Laboratory data

## SiO2 (coesite, monoclinic, 298 K)
Experimental results
formation enthalpy: -906 kJ/mol

## Co(NO3)2(H2O)6 (298 K)
Experimental results
formation enthalpy: -2220 kJ/mol

## Ca4(PO4)2O
Experimental results
formation enthalpy: -4760 kJ/mol

## Mg3Hg (298 K)
Experimental results
formation enthalpy: -84 kJ/mol

## SiO2 (crystalline, 298 K)
Experimental results
formation enthalpy: -911 kJ/mol

## CuSeO3 (Pbca, orthorhombic, 298 K)
Experimental results
formation enthalpy: -432 kJ/mol

## (NH4)2SiF6 (cubic)
Experimental results
formation enthalpy: -2690 kJ/mol

## K2Si2O5 (monoclinic, 298 K)
Experimental results
formation enthalpy: -2510 kJ/mol

## Ti3O5 (298 K)
Experimental results
formation enthalpy: -2440 kJ/mol

## Na2O (298 K)
Experimental results
formation enthalpy: -418 kJ/mol

## CdSe (α, hexagonal, 298 K)
Experimental results
formation enthalpy: -136 kJ/mol

## CoS2 (cubic, 298 K)
Experimental results
formation enthalpy: -152 kJ/mol

## BeO (alpha, 298.15 K)
Experimental results
formation enthalpy: -608 kJ/mol

## CdSe (α, from vapour pressure at 813-1013 K, 298.15 K)
Experimental results
formation enthalpy: -139 kJ/mol

## VO2 (tetragonal)
Experimental results
formation enthalpy: -713 kJ/mol

## FeB (approximate value)
Experimental results
formation enthalpy: -70 kJ/mol

## Mg2Ge (Fm-3m, CaF2 type (C1), 298 K)
Experimental results
formation enthalpy: -115 kJ/mol

## Na2O2 (298 K)
Experimental results
formation enthalpy: -513 kJ/mol

## Li2SO4(H2O) (monoclinic)
Experimental results
formation enthalpy: -1730 kJ/mol

## FeSe0.96 (tetragonal, 298 K)
Experimental results
formation enthalpy: -67 kJ/mol

## BN (hexagonal, 298 K)
Experimental results
formation enthalpy: -254 kJ/mol

## TlCl (298 K)
Experimental results
formation enthalpy: -205 kJ/mol

## CsI (Pm-3m, CsCl type, 298 K)
Experimental results
formation enthalpy: -351 kJ/mol

## SiO2 (α-quartz, 298 K)
Experimental results
formation enthalpy: -872 kJ/mol

## Ce2(SO4)3 (298 K)
Experimental results
formation enthalpy: -3950 kJ/mol

## Sb2O3 (cubic (senarmontite), 298 K)
Experimental results
formation enthalpy: -720 kJ/mol

## Al2O3 (rhombohedral, 298 K)
Experimental results
formation enthalpy: -1680 kJ/mol

## TlCl3 (298.15 K)
Experimental results
formation enthalpy: -315 kJ/mol

## BaCl2(H2O)2 (monoclinic)
Experimental results
formation enthalpy: -1450 kJ/mol

## TiO2 (298 K)
Experimental results
formation enthalpy: -909 kJ/mol

## CdCO3 (R-3c, G0_1, 298 K)
Experimental results
formation enthalpy: -747 kJ/mol

## SrO (298 K)
Experimental results
formation enthalpy: -603 kJ/mol